Measured properties

In the laboratory, Cs2KRhF6 (Fm-3m, powder, elpasolite) shows a unit cell of a = 9.05 Å. According to lab measurements, CuTe (vulcanite) has a unit cell of a = 4.09 Å, b = 6.95 Å, c = 3.15 Å. According to lab measurements, ThOS (tetragonal) has a unit cell of a = 3.96 Å, c = 6.75 Å. In the laboratory, BaThO3 (perovskite, cubic or pseudocubic cell) shows a unit cell of a = 4.49 Å. In the laboratory, Ge2Se6(N2H5)4 (tetragonal) shows a unit cell of a = 12.71 Å, c = 21.95 Å. In the laboratory, TaSi2 (hexagonal) shows a unit cell of a = 4.77 Å, c = 6.55 Å. According to lab measurements, CuNi0.5Mn1.5O4 (Fd-3m, spinel) has a unit cell of a = 8.31 Å. In the laboratory, KTaO3 (Pm-3m, perovskite, cubic, 298 K) shows a unit cell of a = 3.99 Å. In the laboratory, K2B4O7 (triclinic) shows a unit cell of a = 6.46 Å. In the laboratory, HfCl4 (monoclinic) shows a unit cell of a = 6.31 Å, b = 7.41 Å, c = 6.26 Å. According to lab measurements, U3O8 (α, orthorhombic) has a unit cell of a = 6.72 Å, c = 4.15 Å. According to lab measurements, Ba12Ca3Mo3Mn6O36 (R-3m, 12R) has a unit cell of a = 5.84 Å, c = 28.87 Å. In the laboratory, La0.977Mn0.977O3 (orthorhombic perovskite, Pbnm setting, 300 K) shows a unit cell of a = 5.53 Å, b = 5.49 Å, c = 7.77 Å. In the laboratory, Na5Cr3F14 (P4/mnc, chiolite type) shows a unit cell of a = 7.32 Å, c = 10.24 Å. In the laboratory, Cu2PbSiS4 (α, trigonal) shows a unit cell of c = 15.17 Å. In the laboratory, CeNi4B (P6/mmm, 298 K) shows a unit cell of a = 5 Å.